[measured] BaMg0.33333Ta0.66667O3 (cubic perovskite): unit cell = a = 4.09 Å
[measured] Ni3Ga (Pm-3m, Cu3Au type): unit cell = a = 3.58 Å